Experimental results

## Ba0.917Ca0.083TiO3 (ceramic, poled, 298 K)
Experimental results
piezoelectric coefficient e15: 11 C/m²

## PbTiO3
Experimental results
piezoelectric coefficient e15: 2.9 C/m²